Measurements on Al3Cu4 (ζ2 (monoclinic)) yield a monoclinic angle β of 90.63 °.